Experimental results

Al2O3 (ceramic, sintered, 77 K) was studied experimentally, and its thermal conductivity equals 150 W/(m K). As measured, Ag6.5Sb6.5Ge37Te50 (cubic, 750 K) is found to have a thermal conductivity of 1.8 W/(m K). As measured, Mo2N (293 K) is found to have a thermal conductivity of 17.9 W/(m K). LiIO3 (along c, 400 K) was studied experimentally, and its thermal conductivity equals 0.7 W/(m K). As measured, Al (near room temperature) is found to have a thermal conductivity of 237 W/(m K). Be (polycrystal, hexagonal, 298 K) was studied experimentally, and its thermal conductivity equals 184.2 W/(m K). BAs (F-43m, zincblende, nearly defect-free, 298 K) was studied experimentally, and its thermal conductivity equals 1300 W/(m K). As measured, SnSe (total, p-type, Na-doped, approximate, 793 K) is found to have a thermal conductivity of 0.6 W/(m K). Al (873 K) was studied experimentally, and its thermal conductivity equals 200 W/(m K). Al2O3 (80 K) was studied experimentally, and its thermal conductivity equals 1100 W/(m K). TiS2 (polycrystal, CdI2 type, approximate value, 298 K) was studied experimentally, and its thermal conductivity equals 4 W/(m K). As measured, In4Se3 (polycrystal, spark plasma sintered, micron-sized grains, 298 K) is found to have a thermal conductivity of 1 W/(m K). Mg2SiO4 (forsterite, average over directions) was studied experimentally, and its thermal conductivity equals 5.12 W/(m K). As measured, Re (500 K) is found to have a thermal conductivity of 45 W/(m K). TiN (film) was studied experimentally, and its thermal conductivity equals 24 W/(m K). As measured, Mg (573 K) is found to have a thermal conductivity of 146 W/(m K). SiO2 (amorphous, fused quartz, 296 K) was studied experimentally, and its thermal conductivity equals 1.4 W/(m K). Ni was studied experimentally, and its thermal conductivity equals 87.92 W/(m K). LiH (in helium, 786 K) was studied experimentally, and its thermal conductivity equals 4.08 W/(m K). ZrO2 (ceramic, monoclinic, 773 K) was studied experimentally, and its thermal conductivity equals 3.8 W/(m K). As measured, Pb3Bi2S6 (lillianite, 720 K) is found to have a thermal conductivity of 0.67 W/(m K). La (α, dhcp, 300 K) was studied experimentally, and its thermal conductivity equals 13.5 W/(m K). Cu (fcc, 293 K) was studied experimentally, and its thermal conductivity equals 410 W/(m K). As measured, V (100 K) is found to have a thermal conductivity of 36 W/(m K).